Experimental results

Pb0.8Sn0.2Te (Fm-3m, NaCl type, 300 K) | measured | electronic permittivity 38
ZnSe (F-43m, zincblende) | measured | electronic permittivity 5.7